{"formula": "Cr (at 300 nm, 25 deg incidence, bright metal surface, 298 K)", "source": "measured", "reflectance [%]": 48}